Experiments find that Ti (hexagonal, 298 K) has a standard entropy of 30.72 J/(mol K).
Experiments find that TlBr (Pm-3m, CsCl type, 298 K) has a standard entropy of 127.4 J/(mol K).
Experiment gives CdSO4(H2O)2.67 a standard entropy of 229.6 J/(mol K).
Experiments find that CaCO3 (Pnma, aragonite) has a standard entropy of 88.7 J/(mol K).
Experiments find that Fe (from free-energy function at 298.15 K, 298.15 K) has a standard entropy of 27.2 J/(mol K).
Experiments find that SnSb2Te4 (298 K) has a standard entropy of 357.2 J/(mol K).
Experiments find that MgO (microcrystal, 298 K) has a standard entropy of 26.95 J/(mol K).
Experiment gives AgNO3 (298 K) a standard entropy of 141.5 J/(mol K).
Experiment gives KNO2 (R-3m, rhombohedral, 298 K) a standard entropy of 152 J/(mol K).
Experiment gives Be3N2 (cubic, 298 K) a standard entropy of 34.3 J/(mol K).
Experiment gives LiClO4(H2O)3 (298 K) a standard entropy of 254.8 J/(mol K).
Experiments find that VCl3 (hexagonal, 298 K) has a standard entropy of 131 J/(mol K).
Experiment gives MnS (Fm-3m, alabandite, 298.15 K) a standard entropy of 78.2 J/(mol K).
Experiment gives S (β, monoclinic) a standard entropy of 32.6 J/(mol K).
Experiment gives CuCN (298 K) a standard entropy of 84.5 J/(mol K).
Experiment gives Sc (298 K) a standard entropy of 35 J/(mol K).